Reported measurements

formula, source, refractive index
"Na3SrPO4CO3 (at 589 nm, greatest principal value)", lab-measured, 1.6
"Zr(SO4)2(H2O)4 (at 589 nm, zircosulfate, middle principal value)", lab-measured, 1.6
"SiO2 (at 589 nm, quartz, mean index)", lab-measured, 1.5
"(UO3)4(H2O)9 (at 589 nm, schoepite, greatest principal value)", lab-measured, 1.7
"Al2Si4O10(OH)2 (at 589 nm, pyrophyllite, single listed index)", lab-measured, 1.6
CaCO3 (mean index), lab-measured, 1.6
"ZnTe (at 590 nm, cubic (-43m))", lab-measured, 3.1
C (diamond), lab-measured, 2.4
"As2S3 (amorphous, at 4000 nm, 298 K)", lab-measured, 2.4
"Ge (4e+18 carriers per cm³, at 24000 nm, n-type, lowered by free carriers)", lab-measured, 2
"MgO (at 404.7 nm, 297.65 K)", lab-measured, 1.8
"NH4H2AsO4 (at 589 nm, tetragonal, in the basal plane)", lab-measured, 1.6
"LiF (film, at 550 nm)", lab-measured, 1.4
"MgAlBO4 (at 589 nm, sinhalite, mean of the principal indices)", lab-measured, 1.7
"(UO2)3(AsO4)2(H2O)12 (at 589 nm, trögerite, biaxial sample, middle principal value)", lab-measured, 1.6
"S (at 589 nm, orthorhombic, least principal value)", lab-measured, 2